Values from experiment

YB12 (300 K) by measurement -> linear thermal expansion coefficient 3.6 10⁻⁶/K
Ca (fcc, 273 to 673 K) by measurement -> linear thermal expansion coefficient 22.3 10⁻⁶/K
W (bcc) by measurement -> linear thermal expansion coefficient 4.45 10⁻⁶/K
As2S3 (amorphous) by measurement -> linear thermal expansion coefficient 24 10⁻⁶/K
Mg (hcp, 298 K) by measurement -> linear thermal expansion coefficient 25 10⁻⁶/K
Pu (Im-3m, ε (bcc)) by measurement -> linear thermal expansion coefficient 36.5 10⁻⁶/K
La0.8Sr0.2MnO3 (oxygen-nonstoichiometric (3-δ), may include chemical expansion, 303 to 1273 K) by measurement -> linear thermal expansion coefficient 11.8 10⁻⁶/K
Se (gray, in the basal plane, 300 K) by measurement -> linear thermal expansion coefficient 74.09 10⁻⁶/K
Cr2O3 by measurement -> linear thermal expansion coefficient 7.5 10⁻⁶/K
La (β, 598 to 1048 K) by measurement -> linear thermal expansion coefficient 9.6 10⁻⁶/K
CaO (mean value up to 1200 C) by measurement -> linear thermal expansion coefficient 13 10⁻⁶/K
Ti (commercially pure (TA2), 298 to 373 K) by measurement -> linear thermal expansion coefficient 8.2 10⁻⁶/K
LiAlSiO4 (β-eucryptite, along a) by measurement -> linear thermal expansion coefficient 8.2 10⁻⁶/K
Cr (99.95% pure, 273 K) by measurement -> linear thermal expansion coefficient 5.6 10⁻⁶/K
GaAs (800 K) by measurement -> linear thermal expansion coefficient 7.1 10⁻⁶/K
GdBaCo2O5 (double perovskite, oxygen excess, O5+delta) by measurement -> linear thermal expansion coefficient 16.4 10⁻⁶/K
Be (500 K) by measurement -> linear thermal expansion coefficient 15.1 10⁻⁶/K
Al (average, building-material grade) by measurement -> linear thermal expansion coefficient 23 10⁻⁶/K
YVO4 (I41/amd, zircon, along a, 293 to 1293 K) by measurement -> linear thermal expansion coefficient 4 10⁻⁶/K
Co (293 to 373 K) by measurement -> linear thermal expansion coefficient 12.2 10⁻⁶/K
Co (473 to 573 K) by measurement -> linear thermal expansion coefficient 14.37 10⁻⁶/K
U (α, 273 to 873 K) by measurement -> linear thermal expansion coefficient 18.07 10⁻⁶/K
Ce (1000 K) by measurement -> linear thermal expansion coefficient 9.4 10⁻⁶/K
SiO2 (amorphous, 1273 K) by measurement -> linear thermal expansion coefficient 0.5 10⁻⁶/K